Experimental results

When Er (293 K) is measured, the density is 9.064 g/cm³.

When MgAl2O4 (spinel, mineral, from specific gravity) is measured, the density is 3.6 g/cm³.

When Pb (commercially pure, 293 K) is measured, the density is 11.2 g/cm³.

When C (Fd-3m, diamond) is measured, the density is 3.522 g/cm³.

Researchers measured Sn (specific gravity 60/60 F, 289 K) and found that its density is 7.31 g/cm³.

When Np (293 K) is measured, the density is 20.47 g/cm³.

Researchers measured InOCl (Pmmn) and found that its density is 4.64 g/cm³.

When GaS (P63/mmc, hexagonal, layered) is measured, the density is 3.86 g/cm³.

When ZnS (ceramic, hot pressed, 298 K) is measured, the density is 4.09 g/cm³.

Researchers measured B4C (ceramic, hot-pressed, 99.5% dense) and found that its density is 2.52 g/cm³.

When PbCl2 is measured, the density is 5.91 g/cm³.

When LiNbO3 (Li/Nb = 0.95, Czochralski, 298 K) is measured, the density is 4.64 g/cm³.